Experiments find that Ca3N2 (298 K) has a formation enthalpy of -436.4 kJ/mol.